Experimental results

ZrFe2 (Fd-3m, polycrystal, C15 Laves, 0.9% porosity) | experimental | longitudinal speed of sound 5670 m/s